Reported measurements

K0.4975Na0.4975Ba0.005Nb0.995Ti0.005O3 (ceramic) | measured | ferroelectric Curie temperature 400 °C
Sr4NaLiNb10O30 (tungsten bronze) | measured | ferroelectric Curie temperature 260 °C
Pb0.78Bi0.22Sc0.22Ti0.68Mn0.0333Nb0.0667O3 (ceramic, tetragonal perovskite) | measured | ferroelectric Curie temperature 420 °C
Pb0.5Bi0.5Ti0.5Sc0.15Fe0.35O3 (ceramic, perovskite) | measured | ferroelectric Curie temperature 451 °C
Na(NH4)(SO4)(H2O)2 | measured | ferroelectric Curie temperature -173.9 °C
Bi3TiNbO9 (Aurivillius) | measured | ferroelectric Curie temperature 940 °C
PbNb2O6 (ceramic, commercial piezoelectric ceramic, approximate) | measured | ferroelectric Curie temperature 550 °C
BiFeO3 (R3c, distorted perovskite, approximate) | measured | ferroelectric Curie temperature 830 °C
LiTaO3 (congruent, 48.5% Li/(Li+Ta), bulk) | measured | ferroelectric Curie temperature 603.5 °C
KNbO3 (perovskite, cubic-tetragonal transition) | measured | ferroelectric Curie temperature 435 °C
BaTiO3 (ceramic, upper Curie point, polarized ceramic) | measured | ferroelectric Curie temperature 123 °C
HoBi3Ti3O12 (layer-structure oxide, ferroelectricity marked uncertain) | measured | ferroelectric Curie temperature 440 °C
Bi4Ti3O12 (Aurivillius (bismuth layer structure), approximate) | measured | ferroelectric Curie temperature 650 °C
Rb2ZnBr4 (phase III-II transition) | measured | ferroelectric Curie temperature -86 °C
BaTiO3 (ceramic, oxalate-process powder, sintered at 1300 C) | measured | ferroelectric Curie temperature 130 °C
PbYb0.0775Mg0.155Nb0.3875Ti0.38O3 (ceramic, textured) | measured | ferroelectric Curie temperature 214 °C
PbZr0.245Ti0.385Mg0.125Nb0.25O3 (ceramic) | measured | ferroelectric Curie temperature 250 °C
BaTiO3 (perovskite, unirradiated, tetragonal to cubic) | measured | ferroelectric Curie temperature 120 °C
Pb5Ge1.5Si1.5O11 (approximate) | measured | ferroelectric Curie temperature -30 °C
Ba0.95Ca0.05Ti0.95Zr0.04Sn0.01O3 (ceramic, perovskite) | measured | ferroelectric Curie temperature 104 °C
RbTiOPO4 (top part of boule grown from Rb6P4O13 flux, slightly Rb-deficient) | measured | ferroelectric Curie temperature 782 °C
Ba4La2Ti4Nb6O30 (tungsten-bronze type, ferroelectricity marked uncertain) | measured | ferroelectric Curie temperature -80 °C
BaBi3Ti2NbO12 (Bi4Ti3O12-related layered perovskite) | measured | ferroelectric Curie temperature 270 °C
BaTiO3 (ceramic, at 1 kHz, permittivity corrected for porosity) | measured | ferroelectric Curie temperature 127.8 °C
K0.5Bi0.5TiO3 (ceramic, perovskite, relaxor, permittivity maximum at 10 kHz, 94% dense) | measured | ferroelectric Curie temperature 368 °C
Na0.5Bi4.5Ti4O15 | measured | ferroelectric Curie temperature 668 °C
PbTiO3 (perovskite, approximate) | measured | ferroelectric Curie temperature 500 °C
(Ba0.84Ca0.15Sr0.01)(Zr0.09Ti0.9Sn0.01)O3 (ceramic) | measured | ferroelectric Curie temperature 83 °C
CaBi2Nb2O9 (ceramic) | measured | ferroelectric Curie temperature 943 °C
LiNbO3 (doped with 0.05 wt% Cu) | measured | ferroelectric Curie temperature 1136 °C
BaTiO3 (perovskite, approximate, tetragonal to cubic) | measured | ferroelectric Curie temperature 125 °C
(K0.6Na0.4Nb0.965Sb0.035O3)0.95(BaZrO3)0.02(Bi0.5K0.5HfO3)0.03 (ceramic, approximate) | measured | ferroelectric Curie temperature 190 °C